Os (specific gravity relative to water at 4 C) | experimental | density 23 g/cm³
Ar (solid) | experimental | density 1.8 g/cm³
PuP (theoretical (full) density) | experimental | density 9.9 g/cm³
TiC (ceramic, hot-pressed) | experimental | density 4.9 g/cm³
LiAlSi2O6 (spodumene) | experimental | density 3.2 g/cm³
CdSe (P63mc, wurtzite, 298 K) | experimental | density 5.7 g/cm³
Ca2Bi2O5 | experimental | density 6.5 g/cm³
K2Mg(SO4)2(H2O)6 (schönite) | experimental | density 2.1 g/cm³